Measured properties

Cu (adiabatic, from single-crystal constants, 298 K) | lab-measured | bulk modulus 137.3 GPa
Mg3Al2(SiO4)3 (pyrope, adiabatic) | lab-measured | bulk modulus 173 GPa
MgZn2 (P63/mmc, C14) | lab-measured | bulk modulus 59.4 GPa
SiC (F-43m, β (3C), from elastic constants, 298 K) | lab-measured | bulk modulus 225 GPa
C (Fd-3m, diamond, isothermal, from measured elastic constants, 298 K) | lab-measured | bulk modulus 442 GPa
AgBr | lab-measured | bulk modulus 44.03 GPa
V (Im-3m, bcc) | lab-measured | bulk modulus 159 GPa
TiO2 (tetragonal, Reuss value from single-crystal elastic constants, 293 K) | lab-measured | bulk modulus 210.2 GPa